Reported measurements

Cu2S (cubic) | lab-measured | melting point 1130 °C
Pb3Bi0.1Nb2O8.15 (congruent) | lab-measured | melting point 1258 °C